[measured] Ag (technically pure, 298 K): heat capacity = 25.1 J/(mol K)
[measured] LiTaO3 (298 K): heat capacity = 100 J/(mol K)
[measured] SiC (polycrystal, CVD material): heat capacity = 28 J/(mol K)
[measured] Am (298 K): heat capacity = 25.5 J/(mol K)
[measured] H3NO3S (298 K): heat capacity = 129 J/(mol K)
[measured] NaI (289 to 372 K): heat capacity = 54.4 J/(mol K)
[measured] K: heat capacity = 29.5 J/(mol K)
[measured] Ni (298 K): heat capacity = 25.96 J/(mol K)
[measured] Bi (mean over temperature range, 293 to 373 K): heat capacity = 25.7 J/(mol K)
[measured] Ag (298 K): heat capacity = 26 J/(mol K)
[measured] Fe0.947O (300 K): heat capacity = 48.19 J/(mol K)
[measured] Cr (bcc): heat capacity = 23.35 J/(mol K)